Task: give the experimental result for In (bct, 77 K).
Answer: elastic constant C11 52.6 GPa

Task: give the experimental result for B (trigonal, 298 K).
Answer: elastic constant C11 467 GPa

Q: What elastic constant C11 has been measured for CdTe (298 K)?
A: 53.51 GPa.

Q: What elastic constant C11 has been measured for YbP (Fm-3m, NaCl structure)?
A: 270.3 GPa.

Q: What elastic constant C11 has been measured for Zr0.9021Mo0.0979 (Im-3m, bcc, 300 K)?
A: 119.2 GPa.

Q: What elastic constant C11 has been measured for Sn (cubic)?
A: 69 GPa.

Task: give the experimental result for Mg2SiO4 (forsterite).
Answer: elastic constant C11 327 GPa

Q: What elastic constant C11 has been measured for CaF2 (fluorspar, 298 K)?
A: 164 GPa.